Experimental results

AlP (listed as maximum phonon energy) | measured | zone-centre LO phonon 62 meV
ZnS (F-43m, zincblende, 4 K) | measured | zone-centre LO phonon 43 meV
BN (F-43m, zincblende) | measured | zone-centre LO phonon 162 meV
ZnO | measured | zone-centre LO phonon 73 meV
CuCl | measured | zone-centre LO phonon 26 meV
AlP (300 K) | measured | zone-centre LO phonon 62 meV
AlAs (300 K) | measured | zone-centre LO phonon 48 meV